Reported measurements

## Pd2MnSb (Fm-3m, L2_1 Heusler)
Measured results
unit cell: a = 6.42 Å

## LaF3
Measured results
unit cell: a = 7.19 Å, c = 7.367 Å

## CrB4 (orthorhombic, Immm)
Measured results
unit cell: a = 4.744 Å, b = 5.477 Å, c = 2.866 Å

## Fe (Fm-3m, γ, fcc, 1179 K)
Measured results
unit cell: a = 3.63 Å

## K2CO3 (P63/mmc, α, 773 K)
Measured results
unit cell: a = 5.66 Å

## Ca4La3Ce3(SiO4)6(OH)2 (apatite, OH content disputed)
Measured results
unit cell: a = 9.52 Å, c = 7.01 Å

## LiPr(SO4)2 (monoclinic, unique axis c)
Measured results
unit cell: a = 13.648 Å, b = 7.006 Å, c = 6.689 Å

## Fe0.4Tc0.6 (P42/mnm, sigma)
Measured results
unit cell: a = 9.13 Å, c = 4.788 Å

## RuO2
Measured results
unit cell: a = 4.5 Å, c = 3.107 Å

## Ti5O9 (triclinic)
Measured results
unit cell: b = 7.12 Å, c = 8.865 Å

## Cs2CoCl4 (K2SO4 type)
Measured results
unit cell: a = 9.72 Å, b = 7.38 Å, c = 12.94 Å

## K0.05MoO2 (polycrystal, monoclinic MoO2 type, nominal K content, oxygen-deficient (delta unspecified))
Measured results
unit cell: a = 5.6 Å, b = 4.85 Å, c = 5.619 Å

## Bi2Sr2CaCu2O8 (Bi-2212)
Measured results
unit cell: a = 5.4 Å, b = 5.41 Å, c = 30.9 Å

## TiSi2 (orthorhombic, pseudo-tetragonal)
Measured results
unit cell: a = 3.62 Å, b = 13.76 Å, c = 3.6 Å

## HfC (Fm-3m, NaCl type)
Measured results
unit cell: a = 4.635 Å

## Er (P63/mmc, hcp, 297 K)
Measured results
unit cell: a = 3.559 Å, c = 5.585 Å

## LiTh2(AsO4)3 (monoclinic)
Measured results
unit cell: a = 17.975 Å, b = 6.956 Å, c = 8.229 Å

## CdSnP2 (I-42d, chalcopyrite)
Measured results
unit cell: a = 5.902 Å, c = 11.514 Å

## SiC (β, cubic, 300 K)
Measured results
unit cell: a = 4.36 Å

## Ag2ZnGeS4 (tetragonal)
Measured results
unit cell: a = 5.746 Å

## Na2ZnGe2S6 (monoclinic)
Measured results
unit cell: b = 12.346 Å

## K2Pb(BeF4)2 (R-3m, palmierite type)
Measured results
unit cell: a = 5.455 Å, c = 20.5 Å

## Cr2Al (C11)
Measured results
unit cell: a = 3 Å, c = 8.63 Å

## PbEr2Se4 (CaFe2O4 type)
Measured results
unit cell: a = 12.45 Å, b = 14.85 Å, c = 4.12 Å

## Fe3Pt (I4/mmm, tetragonal)
Measured results
unit cell: a = 5.73 Å, c = 6.34 Å

## PbI2 (hexagonal layered)
Measured results
unit cell: a = 4.557 Å, c = 6.979 Å

## Y0.915Ni4.119B (P6/mmm, 298 K)
Measured results
unit cell: c = 6.927 Å

## Cu5FeS4 (high-bornite, cubic, 513 K)
Measured results
unit cell: a = 5.5 Å

## Ba(Fe0.92Co0.08)2As2 (tetragonal)
Measured results
unit cell: c = 12.976 Å

## Ca2Al(OH)6Cl(H2O)2
Measured results
unit cell: a = 5.74 Å, c = 7.8 Å

## CaI2 (P-3m1)
Measured results
unit cell: a = 4.489 Å, c = 6.974 Å

## K2ZrSi2O7 (khibinskite, synthetic, B2/m setting with c unique, gamma 117 deg 04 min)
Measured results
unit cell: a = 19.188 Å, b = 14.072 Å, c = 11.075 Å